Experimental results

According to lab measurements, KIO4 (I41/a, powder, scheelite, along c, 303 K) has a linear thermal expansion coefficient of 56.62 10⁻⁶/K.
According to lab measurements, Ni (polycrystal, commercial purity, 99.6% Ni, wrought, 293 to 373 K) has a linear thermal expansion coefficient of 13.3 10⁻⁶/K.
In the laboratory, ZnSe (243 to 343 K) shows a linear thermal expansion coefficient of 7.1 10⁻⁶/K.
According to lab measurements, SiC (P63mc, 6H, 300 K) has a linear thermal expansion coefficient of 2.25 10⁻⁶/K.
According to lab measurements, KCl has a linear thermal expansion coefficient of 36.5 10⁻⁶/K.
In the laboratory, AlN (P63mc, wurtzite, along c, 1073 K) shows a linear thermal expansion coefficient of 5.3 10⁻⁶/K.
According to lab measurements, CaWO4 (I41/a, scheelite, along a, 293 to 1293 K) has a linear thermal expansion coefficient of 13.7 10⁻⁶/K.
In the laboratory, Pr5Si3 (773 to 1173 K) shows a linear thermal expansion coefficient of 12.5 10⁻⁶/K.
According to lab measurements, MnTe (P63/mmc, α, NiAs type, near Néel temperature, 310 K) has a linear thermal expansion coefficient of 18 10⁻⁶/K.
In the laboratory, Si (Fd-3m, diamond, 850 K) shows a linear thermal expansion coefficient of 4.2 10⁻⁶/K.
In the laboratory, Cu (294 to 811 K) shows a linear thermal expansion coefficient of 18.9 10⁻⁶/K.
According to lab measurements, InSb (provisional recommended value, 293 K) has a linear thermal expansion coefficient of 5 10⁻⁶/K.